Experimental results

Researchers measured Si (Fd-3m, diamond, derived from measured elastic compliances, along [100], 298 K) and found that its Young's modulus is 130 GPa.
Researchers measured Cd (298 K) and found that its Young's modulus is 62 GPa.
When SiO2 (amorphous, fused silica, nanoindentation) is measured, the Young's modulus is 69 GPa.
Researchers measured W (bcc, 2273 K) and found that its Young's modulus is 285 GPa.
Researchers measured Ga2O3 (C2/m, β, suspended nanoflakes) and found that its Young's modulus is 261 GPa.
Researchers measured Al (99.5% pure) and found that its Young's modulus is 69 GPa.
Researchers measured W2B5 and found that its Young's modulus is 770 GPa.
When WC is measured, the Young's modulus is 700 GPa.
When TiN (film, from peak reduced modulus at 209 nm depth, Poisson's ratio 0.23 assumed, 735 nm film on silicon) is measured, the Young's modulus is 313 GPa.
When Pb0.05Sn0.95Te (Fm-3m, NaCl type, along [110], 298 K) is measured, the Young's modulus is 46 GPa.
Researchers measured Ba (bcc) and found that its Young's modulus is 13 GPa.
Researchers measured Mg (polycrystal, typical value) and found that its Young's modulus is 41 GPa.